Laboratory data

- Pb0.992Ge0.008Te (n-type, approximate, cubic-rhombohedral transition): ferroelectric Curie temperature (lab-measured) 31 K
- PbSc0.275Ta0.275Ti0.45O3 (perovskite, morphotropic phase boundary composition): ferroelectric Curie temperature (lab-measured) 478 K
- Ni3B7O13I (boracite, improper, on cooling to orthorhombic polar phase): ferroelectric Curie temperature (lab-measured) 64 K
- DyMnO3 (improper, at spiral spin lock-in transition): ferroelectric Curie temperature (lab-measured) 18 K